[measured] Co (polycrystal, for Co, 896 to 1745 K): diffusion prefactor D0 = 0.55 cm²/s
[measured] KCl (for K): diffusion prefactor D0 = 0.04 cm²/s